Experimental results

[measured] PbTe (Fm-3m, rocksalt, overall, from mean square displacements, diffraction): Debye temperature = 135.2 K
[measured] Cs (low-temperature limit, calorimetric): Debye temperature = 38 K
[measured] ZrSiO4 (I41/amd, zircon, elastic): Debye temperature = 725 K
[measured] SiO2 (α, from low-temperature specific heat, calorimetric): Debye temperature = 572 K
[measured] Zn3P2 (300 K): Debye temperature = 284 K
[measured] GdNi2 (from lattice heat capacity after subtracting a linear term, calorimetric, 100 to 150 K): Debye temperature = 266 K
[measured] BaSnO3 (cubic, undoped, flux-grown, calorimetric): Debye temperature = 497 K
[measured] CeB6 (diffraction): Debye temperature = 520 K